Values from experiment

[experimental] Ti2AlC (211 MAX phase, along c): linear thermal expansion coefficient = 10 10⁻⁶/K
[experimental] Li2B4O7 (along a): linear thermal expansion coefficient = 11.1 10⁻⁶/K
[experimental] Ag2S (α, monoclinic): linear thermal expansion coefficient = 14 10⁻⁶/K
[experimental] Fe (298 to 673 K): linear thermal expansion coefficient = 14.5 10⁻⁶/K
[experimental] H2O (ice, 273 K): linear thermal expansion coefficient = 50 10⁻⁶/K
[experimental] La0.9Sr0.1Ga0.8Mg0.2O2.85 (approximate value): linear thermal expansion coefficient = 11 10⁻⁶/K
[experimental] Mn3Ag0.2Co0.8N (Pm-3m, polycrystal, antiperovskite, negative expansion near magnetic transition, 290 to 310 K): linear thermal expansion coefficient = -1.89 10⁻⁶/K
[experimental] (La0.75Sr0.25)0.95Cr0.5Mn0.5O3 (mean, at 5e-21 to 3e-14 atm O2, oxygen-deficient, 923 to 1223 K): linear thermal expansion coefficient = 11.7 10⁻⁶/K
[experimental] CaF2 (Fm-3m, powder, fluorite, 438 K): linear thermal expansion coefficient = 20.62 10⁻⁶/K
[experimental] MgB2 (P6/mmm, along a, 11 to 297 K): linear thermal expansion coefficient = 5.4 10⁻⁶/K
[experimental] Nb2AsC (average over a and c axes): linear thermal expansion coefficient = 5.5 10⁻⁶/K
[experimental] SiC (ceramic, dense sintered, 298 to 1273 K): linear thermal expansion coefficient = 4.8 10⁻⁶/K
[experimental] MgFeNbO5 (pseudobrookite, Cmcm setting, along b, 293 to 793 K): linear thermal expansion coefficient = 6.4 10⁻⁶/K
[experimental] NbC0.72 (cubic, 298 to 1273 K): linear thermal expansion coefficient = 7.25 10⁻⁶/K
[experimental] Sc2O3 (100 K): linear thermal expansion coefficient = 1.5 10⁻⁶/K
[experimental] (ZrO2)0.89(Sc2O3)0.1(CeO2)0.01 (ceramic, 298 to 1273 K): linear thermal expansion coefficient = 10.6 10⁻⁶/K
[experimental] Se (amorphous): linear thermal expansion coefficient = 40 10⁻⁶/K
[experimental] Al2O3 (polycrystal, 273 to 1200 K): linear thermal expansion coefficient = 8.08 10⁻⁶/K
[experimental] Mg (in the basal plane, 350 K): linear thermal expansion coefficient = 27 10⁻⁶/K
[experimental] Mg (90 to 288 K): linear thermal expansion coefficient = 21.4 10⁻⁶/K
[experimental] Al2O3 (R-3c, ruby, lightly Cr-doped, along a): linear thermal expansion coefficient = 6.65 10⁻⁶/K
[experimental] Ge (diamond cubic): linear thermal expansion coefficient = 5.74 10⁻⁶/K
[experimental] Pb (313 K): linear thermal expansion coefficient = 29.24 10⁻⁶/K
[experimental] MgAl2O4 (Fd-3m, ceramic, spinel, 293 to 573 K): linear thermal expansion coefficient = 6.72 10⁻⁶/K